Experimental results

compound	core-level binding energy (experimental) [eV]
Ag (Ag 3d line, elemental silver, for Ag)	368
Ag (3d5/2, calibration reference, for Ag)	368.28